Experimental results

composition, source, monoclinic angle β [°]
"Tm(PO3)3 (monoclinic C-form, Ic setting)", lab-measured, 97.02
LiGaSiS4 (monoclinic), lab-measured, 119.58
Pb5S2I6, lab-measured, 98.7
Na3Mg(PO4)(CO3) (bradleyite), lab-measured, 90.5
"Ca0.02Na0.01Fe5.46Mg1.47Mn0.06Si7.86Al0.01O21.96(OH)2.04 (powder, amosite (fibrous grunerite))", lab-measured, 101.83
Rb2CdP2Se6 (monoclinic), lab-measured, 98.24
FeHo4S7 (Y5S7 type), lab-measured, 105.7
LiVO3 (monoclinic), lab-measured, 93.33